Measurements on HBr(H2O)2 (83 K) yield a unit cell of a = 4.164 Å, b = 12.422 Å, c = 6.946 Å. Measurements on Sr8Ga13.82Si32.18 (Pm-3n, powder, type I clathrate, 298 K) yield a unit cell of a = 10.455 Å. Measurements on SiO2 (hexagonal, 298 K) yield a unit cell of a = 4.91 Å. Measurements on Cs2KFe3F12 yield a unit cell of a = 14.935 Å, c = 18.63 Å. By experiment, one obtains for LiRh (hexagonal) a unit cell of a = 2.649 Å, c = 4.357 Å. By experiment, one obtains for ZnSnAs2 (F-43m, sphalerite, high-temperature, 298 K) a unit cell of a = 5.851 Å. Measurements on NH4CN (P42/mcm) yield a unit cell of a = 4.17 Å, c = 7.63 Å. By experiment, one obtains for Fe (γ, fcc) a unit cell of a = 3.65 Å. Measurements on Ag2F (P-3m1, anti-CdI2 type) yield a unit cell of c = 5.691 Å. By experiment, one obtains for YInAu (P-62m, powder, Fe2P type) a unit cell of c = 3.92 Å. Measurements on Cu5U (related to Cu2Mg type (C15)) yield a unit cell of a = 7.03 Å. By experiment, one obtains for Ag2Te (high-temperature, fcc, 523 K) a unit cell of a = 6.585 Å. By experiment, one obtains for Li0.96Ti0.01FePO4 (powder, olivine) a unit cell of a = 10.32 Å, b = 6.001 Å, c = 4.695 Å. By experiment, one obtains for KH2AsO4 (I-42d, tetragonal, 327 K) a unit cell of a = 7.634 Å, c = 7.17 Å. By experiment, one obtains for CsC16 (KC16 type) a unit cell of a = 4.94 Å, c = 18.51 Å. By experiment, one obtains for Fe4Be3(SiO4)3S (danalite) a unit cell of a = 8.232 Å. By experiment, one obtains for MnO (Fm-3m, NaCl type, 298 K) a unit cell of a = 4.43 Å. By experiment, one obtains for Cu2NiSn (Fm-3m, Cu2MnAl type) a unit cell of a = 5.958 Å. Measurements on Sn0.9511Cd0.0489 (β, hexagonal, composition given for 176 °C) yield a unit cell of a = 3.233 Å, c = 3.002 Å. Measurements on KFeSi2O6 (Fe-leucite (tetragonal), 298 K) yield a unit cell of a = 13.205 Å, c = 13.97 Å. Measurements on TiZn3 (Pm-3m, Cu3Au type (L1_2)) yield a unit cell of a = 3.932 Å. Measurements on La0.4Pr0.4Sr0.2In0.8Mg0.2O2.8 (powder, orthorhombic GdFeO3 type) yield a unit cell of a = 5.704 Å. Measurements on Tl3AsS4 yield a unit cell of a = 8.86 Å, b = 10.85 Å, c = 9.18 Å. Measurements on TlInAs2O7 (triclinic) yield a unit cell of a = 7.827 Å, b = 8.625 Å, c = 10.494 Å.